Experiments find that Fe0.78Al0.22 has a resistivity of 100 μΩ cm. Experiment gives Bi (rhombohedral, along c, 273 K) a resistivity of 127 μΩ cm. Experiment gives Fe (annealed, 293 K) a resistivity of 9.5 μΩ cm. Experiment gives Np (99 wt% purity, possible slight surface oxidation, 295 K) a resistivity of 121.9 μΩ cm. Experiment gives Cu (ideal resistivity, 250 K) a resistivity of 1.38 μΩ cm. Experiments find that Pd0.703Ag0.297 (formula converted from nominal weight percent) has a resistivity of 40 μΩ cm. Experiments find that ThN has a resistivity of 20 μΩ cm. Experiment gives YBa2Cu3O7 (optimally doped, higher of the two in-plane axes, in the basal plane, 300 K) a resistivity of 146 μΩ cm. Experiments find that Au0.1880Pd0.8120 (350 K) has a resistivity of 23.35 μΩ cm. Experiments find that Ru (P63/mmc, close-packed hexagonal, 273 K) has a resistivity of 6.8 μΩ cm. Experiment gives Pt0.779Rh0.221 (13 wt% Rh, thermoelement grade, 273 K) a resistivity of 19 μΩ cm. Experiments find that Pt0.949Ir0.051 (nominal composition, converted from wt%) has a resistivity of 19 μΩ cm. Experiment gives Zn (298 K) a resistivity of 5.961 μΩ cm. Experiment gives Ti0.99N0.01 (1 at.% N added) a resistivity of 56 μΩ cm. Experiment gives MnHg (Pm-3m, at the Néel temperature, 460 K) a resistivity of 50 μΩ cm. Experiments find that Pt0.826Rh0.174 (10 wt% Rh, thermoelement grade, 273 K) has a resistivity of 18.4 μΩ cm.